formula & method & core-level binding energy [eV] \\
\hline
PbTe (4f7/2, for Pb) & experiment & 137.4 \\
Yb (4p3/2, for Yb) & experiment & 343 \\
Mg (2s, for Mg) & experiment & 88.6 \\
Pd (film, 3d5/2, bulk component, Ag/Pd bilayer, mean of anneals at 300-573 K, for Pd) & experiment & 335.55 \\
Pr (5s, for Pr) & experiment & 37.4 \\
MnO2 (λ (spinel), 2p3/2, second of two components, for Mn) & experiment & 642.8 \\
In2O3 (3d5/2, for In) & experiment & 445.1 \\
Na2SeO3 (3p3/2, for Se) & experiment & 164.9 \\
Pd (3s, approximate, relative to Fermi level, for Pd) & experiment & 673 \\
As (3d5/2, for As) & experiment & 41.6 \\
Na (2p1/2, for Na) & experiment & 30.65 \\
ZrO2 (3p3/2, for Zr) & experiment & 332 \\
CdS (Cd 3d5/2, standard value, for Cd) & experiment & 405.3 \\
Mg3Si2O5(OH)4 (serpentine, 2p, for Si) & experiment & 101.9 \\
Er (4s, for Er) & experiment & 449.8 \\
La2(CO3)3 (3d5/2, for La) & experiment & 838.2 \\